Reported measurements

Researchers measured Cu ((111) face) and found that its work function is 4.98 eV. When Sn (polycrystal, flagged as not well substantiated) is measured, the work function is 4.42 eV. When Re (from Richardson plot, 1700 to 2150 K) is measured, the work function is 4.72 eV. Researchers measured Cs (average value) and found that its work function is 1.93 eV.